Laboratory data

Experiments find that Si (Fd-3m, diamond, along [111]) has a Young's modulus of 187 GPa.
Experiments find that MgO (along [100], 293 K) has a Young's modulus of 247 GPa.
Experiments find that TiB2 (P6/mmm, ceramic, >95% dense) has a Young's modulus of 560 GPa.
Experiment gives Ni75Si8B17 (amorphous, metallic glass) a Young's modulus of 78 GPa.
Experiments find that BN (cubic, 298 K) has a Young's modulus of 846 GPa.
Experiment gives Mg (P63/mmc, Mg type (hcp)) a Young's modulus of 44 GPa.
Experiment gives SiO2 (amorphous, 298 K) a Young's modulus of 66 GPa.
Experiments find that SiC (ceramic, approximate, about 99% dense, B + C sintering aids, 298 K) has a Young's modulus of 510 GPa.
Experiments find that Te (along c) has a Young's modulus of 43 GPa.
Experiment gives Be (polycrystal, cast and extruded, approximate, 298 K) a Young's modulus of 276 GPa.
Experiments find that Mg (approximate value) has a Young's modulus of 42 GPa.
Experiments find that Tb has a Young's modulus of 57 GPa.
Experiments find that Al2O3 (average value, sample density 3.8 g/cm3) has a Young's modulus of 345 GPa.
Experiment gives Tm a Young's modulus of 74 GPa.
Experiments find that Al (polycrystal, rod, 291 K) has a Young's modulus of 71 GPa.
Experiments find that Co (polycrystal, sintered and forged, 99.9% Co, 770 K) has a Young's modulus of 176 GPa.
Experiments find that Ni (Fm-3m, fcc, along [100]) has a Young's modulus of 138 GPa.
Experiments find that V (bcc, average) has a Young's modulus of 131 GPa.
Experiments find that AlN (ceramic, hexagonal, approximate) has a Young's modulus of 350 GPa.
Experiments find that Si (bulk value) has a Young's modulus of 170 GPa.
Experiments find that Cu (static (isothermal), 288 K) has a Young's modulus of 122 GPa.
Experiment gives Fe (polycrystal, soft, 293 K) a Young's modulus of 212 GPa.
Experiment gives Nb (bcc, 293 K) a Young's modulus of 96 GPa.
Experiment gives SiC (ceramic, hot pressed, Al2O3 additive, 298 K) a Young's modulus of 450 GPa.
Experiments find that CdSnAs2 has a Young's modulus of 75 GPa.
Experiments find that C (amorphous, glassy carbon, glassy carbon grade GC20) has a Young's modulus of 32 GPa.
Experiment gives Al (350 K) a Young's modulus of 71 GPa.
Experiment gives Si3N4 a Young's modulus of 303 GPa.
Experiments find that Zr (hexagonal) has a Young's modulus of 96 GPa.
Experiment gives Cs (Im-3m, bcc) a Young's modulus of 1.8 GPa.
Experiment gives Ta (film, α) a Young's modulus of 188 GPa.
Experiments find that C (graphite, whisker, along its axis) has a Young's modulus of 710 GPa.